Values from experiment

[lab-measured] Pb(Mg0.3333Nb0.6667)0.67Ti0.33O3 ([001]-poled, multidomain, effective 4mm symmetry, 298 K): piezoelectric coefficient d33 = 2820 pC/N
[lab-measured] Bi0.78Pb0.22Fe0.7Zn0.04Ti0.26O3 (ceramic, perovskite, poled, air-quenched from 600-650 C, 298 K): piezoelectric coefficient d33 = 29 pC/N
[lab-measured] Ba0.85Ca0.15Zr0.1Ti0.9O3 (ceramic, approximate): piezoelectric coefficient d33 = 630 pC/N
[lab-measured] Pb(Ti0.46Zr0.54)O3 (ceramic, rhombohedral perovskite, poled ceramic): piezoelectric coefficient d33 = 152 pC/N
[lab-measured] PbTiO3: piezoelectric coefficient d33 = 117 pC/N
[lab-measured] PbZr0.52Ti0.48O3 (ceramic, sintered in oxygen, poled at 4 MV/m): piezoelectric coefficient d33 = 110 pC/N
[lab-measured] K0.44Na0.52Li0.04Nb0.84Ta0.1Sb0.06O3 (ceramic, textured): piezoelectric coefficient d33 = 416 pC/N
[lab-measured] Pb0.92La0.08(Zr0.6Ti0.4)0.98O3 (ceramic, sintered from mechanically activated oxides, 1.5 um grains): piezoelectric coefficient d33 = 561 pC/N
[lab-measured] BaTiO3 (ceramic, undoped, sintered at 1400 C): piezoelectric coefficient d33 = 158 pC/N
[lab-measured] Hf0.973Si0.027O2 (film, effective, converse effect): piezoelectric coefficient d33 = 18 pC/N
[lab-measured] Na0.376Bi0.376Ba0.048Sr0.2TiO3 (ceramic, perovskite, poled ceramic, 298 K): piezoelectric coefficient d33 = 32 pC/N
[lab-measured] Na0.48Bi0.48Ba0.04TiO3 (ceramic, 298 K): piezoelectric coefficient d33 = 78 pC/N